Values from experiment

- BaO2 (298 K): formation enthalpy (measured) -629.09 kJ/mol